By experiment, one obtains for MoS2 (P63/mmc, at 852 nm, 2H, in the basal plane) a refractive index of 4.336.

By experiment, one obtains for Na1.34K1.58Mg1.10Fe0.02Al5.04Si30.93O72(H2O)18.66 (at 589 nm, ferrierite, natural sample, analysed composition, greatest principal value) a refractive index of 1.486.

By experiment, one obtains for Na2Si2O5 (at 589 nm, α, high-temperature orthorhombic, middle principal value) a refractive index of 1.505.

Measurements on Zn2(AsO4)(OH) (at 589 nm, adamite, middle principal value) yield a refractive index of 1.734.

By experiment, one obtains for Na2C2O6 (greatest principal value) a refractive index of 1.516.

Measurements on Sb2O3 (orthorhombic, middle principal value) yield a refractive index of 2.35.

Measurements on Al2O3 (film, at 550 nm, deposited at 40 C) yield a refractive index of 1.54.

Measurements on SnO2 (P42/mnm, at 653 nm, cassiterite, in the basal plane) yield a refractive index of 1.9899.

By experiment, one obtains for NaAlAsO4F (at 589 nm, durangite, middle principal value) a refractive index of 1.673.

By experiment, one obtains for Na2CO3(H2O)10 (single listed value) a refractive index of 1.425.

By experiment, one obtains for BaSO4 (at 589 nm, orthorhombic, greatest principal value, 298 K) a refractive index of 1.649.

By experiment, one obtains for Na4Al3Si9O24Cl (at 589 nm, marialite (scapolite type), along c) a refractive index of 1.536.

Measurements on Cu (film, at 22.96 nm) yield a refractive index of 0.957.

Measurements on Na2Ca(SO4)2 (C2/c, at 589 nm, glauberite, greatest principal value) yield a refractive index of 1.536.

Measurements on Fe5(SO4)6(OH)2(H2O)20 (P-1, at 589 nm, copiapite, middle principal value) yield a refractive index of 1.532.

Measurements on Si (infrared material) yield a refractive index of 3.4.

By experiment, one obtains for CoSO4(H2O)5 (at 589 nm, triclinic, least principal value) a refractive index of 1.53.

Measurements on SiO2 (at 589 nm, quartz, average over directions) yield a refractive index of 1.55.

Measurements on CsCaVO4(H2O)6.5 (at 589 nm, hexagonal, in the basal plane) yield a refractive index of 1.591.

By experiment, one obtains for PbCl2 a refractive index of 2.2.

Measurements on PbS (at 632.8 nm) yield a refractive index of 4.338.

Measurements on CeO2 (film, at 589 nm) yield a refractive index of 2.25.

By experiment, one obtains for FeSiO3 (P21/c, at 589 nm, clinoferrosilite, least principal value) a refractive index of 1.764.

Measurements on NH4Al(SiO3)2 (at 589 nm) yield a refractive index of 1.518.

Measurements on Al2SiO5 (Pnnm, at 589 nm, andalusite, greatest principal value) yield a refractive index of 1.644.

Measurements on Ca1.944Al2.092Fe0.981Mn0.009Si2.969O12(OH) (at 589 nm, epidote, natural, greatest principal value) yield a refractive index of 1.781.

By experiment, one obtains for ZnSe (mid-infrared) a refractive index of 2.41.

Measurements on Fe3O4 (at 590 nm) yield a refractive index of 2.41.

By experiment, one obtains for CaSiO3 (at 589 nm, pseudowollastonite (α), middle principal value) a refractive index of 1.611.

Measurements on Ag2O yield a refractive index of 2.7.

Measurements on K3Li2Nb5O15 (tetragonal, along c, 293 K) yield a refractive index of 2.112.

By experiment, one obtains for K2Ca4Al8(PO4)8(OH)10(H2O)9 (at 589 nm, englishite, along c) a refractive index of 1.57.